Values from experiment

## Be (β, bcc)
Measured results
unit cell: a = 2.55 Å

## NbF5 (monoclinic)
Measured results
unit cell: a = 9.63 Å, b = 14.43 Å, c = 5.12 Å